When K(Fe0.5Na0.5)F3 (ordered perovskite, (NH4)3FeF6 type) is measured, the unit cell is a = 8.32 Å.
Researchers measured Dy2Fe17C3 and found that its unit cell is a = 8.65 Å, c = 8.42 Å.
When Sm2(OH)4SO4(H2O)2 (powder) is measured, the unit cell is a = 16.67 Å, b = 3.78 Å, c = 6.29 Å.
When Cu9S5 (low-temperature digenite, pseudocubic cell) is measured, the unit cell is a = 5.56 Å.
When YbH2 (orthorhombic) is measured, the unit cell is a = 5.91 Å, b = 3.57 Å, c = 6.79 Å.
When Al18B4O33 is measured, the unit cell is a = 7.69 Å, b = 15.01 Å, c = 5.67 Å.
When CdS (F-43m, film, cubic (zincblende), chemical bath deposited on ITO, annealed in H2 at 400 C) is measured, the unit cell is a = 5.8 Å.
When Ge2Sb2Te4 (Fm-3m, film, NaCl type, metastable) is measured, the unit cell is a = 6 Å.
When Bi (R-3m, A7, hexagonal axes) is measured, the unit cell is a = 4.54 Å, c = 11.84 Å.
When Y0.33Al1.90Si10.02O1.60N14.40 (α-sialon (α-Si3N4 type), trigonal) is measured, the unit cell is a = 7.79 Å, c = 5.68 Å.
Researchers measured Pb3SeO5 (tetragonal) and found that its unit cell is a = 3.92 Å, c = 5.37 Å.
When FePSe3 (R-3) is measured, the unit cell is a = 6.26 Å, c = 19.8 Å.
Researchers measured NdIr4P9Ge3 (Im-3, filled skutterudite) and found that its unit cell is a = 8.2 Å.
When NiSe (NiAs type) is measured, the unit cell is a = 3.67 Å.
When XeF5BF4 (orthorhombic) is measured, the unit cell is a = 8.41 Å, b = 8.6 Å, c = 17.47 Å.
When NdNiGe3 (SmNiGe3 type) is measured, the unit cell is a = 21.73 Å, b = 4.12 Å, c = 4.12 Å.
When USi (tetragonal) is measured, the unit cell is a = 10.61 Å, c = 24.42 Å.
Researchers measured CaFeSiO4 (kerschsteinite, olivine type) and found that its unit cell is a = 4.89 Å, b = 11.15 Å, c = 6.43 Å.
Researchers measured C18GaCl3.4 (stage 2 graphite intercalation compound, c-axis identity period (layer repeat)) and found that its unit cell is c = 12.83 Å.
When CuFe2O4 (Fd-3m, cubic spinel, quenched) is measured, the unit cell is a = 8.39 Å.
Researchers measured Na2SO4 (orthorhombic Pnna, high-temperature phase above 177 C) and found that its unit cell is a = 5.59 Å, b = 8.93 Å, c = 6.98 Å.
Researchers measured Cs3Rh2Cl9 (hexagonal, K3W2Cl9-related) and found that its unit cell is a = 7.19 Å, c = 17.94 Å.
When BiMn (P63/mmc, NiAs type) is measured, the unit cell is a = 4.3 Å, c = 6.1 Å.
When AgI (F-43m, zincblende, form listed as stable above 146 C) is measured, the unit cell is a = 6.49 Å.
When KCrF3 (I4/mcm, tetragonal distorted perovskite) is measured, the unit cell is a = 6.04 Å, c = 8.01 Å.
Researchers measured Na2S (Fm-3m, anti-fluorite) and found that its unit cell is a = 6.55 Å.
When Co2ScAl (Fm-3m, L2_1) is measured, the unit cell is a = 5.96 Å.
Researchers measured MgZn2 (hexagonal, disc precipitate in Mg alloy) and found that its unit cell is a = 5.2 Å, c = 8.48 Å.
When NdNiSi2 (CeNiSi2 type) is measured, the unit cell is a = 4.11 Å, b = 16.45 Å, c = 4.01 Å.
Researchers measured WSi2 (I4/mmm, MoSi2 type) and found that its unit cell is a = 3.21 Å, c = 7.83 Å.
Researchers measured ZnRb2(PO3)4 (P21/n setting) and found that its unit cell is a = 11.22 Å, b = 12.81 Å, c = 7.75 Å.
Researchers measured ScGe (CrB type) and found that its unit cell is a = 4.01 Å, b = 10.06 Å, c = 3.76 Å.